Measured properties

UAs0.6Se0.4 (Fm-3m, rocksalt, approximately constant for Se fraction up to 0.40) by measurement -> Néel temperature 130 K
Dy by measurement -> Néel temperature 179 K
Fe3F8(H2O)2 (C2/m, Fe3+ sublattice orders; Fe2+ orders only below 35 K) by measurement -> Néel temperature 157 K
Mn2.94Ni0.06B4 by measurement -> Néel temperature 370 K
Tb0.66Y0.34Sb by measurement -> Néel temperature 8.8 K
NaNiO2 by measurement -> Néel temperature 20 K
Ce2Ni2Sn by measurement -> Néel temperature 3.8 K
UAs (NaCl type) by measurement -> Néel temperature 127 K